Experimental results

Fe (Im-3m, bcc, 300 K) was studied experimentally, and its elastic constant C44 equals 115.9 GPa.
As measured, B2O3 (amorphous, 296 K) is found to have an elastic constant C44 of 5.91 GPa.
ZnS (cubic) was studied experimentally, and its elastic constant C44 equals 44.6 GPa.
As measured, GaAs (F-43m, β-ZnS type, 298 K) is found to have an elastic constant C44 of 59.44 GPa.
Se (trigonal, 300 K) was studied experimentally, and its elastic constant C44 equals 14.9 GPa.
As measured, ZnS (F-43m, zinc blende) is found to have an elastic constant C44 of 46.3 GPa.
As measured, Si (Fd-3m, diamond cubic) is found to have an elastic constant C44 of 79.59 GPa.
Gd3Ga5O12 (garnet, 293 K) was studied experimentally, and its elastic constant C44 equals 90.4 GPa.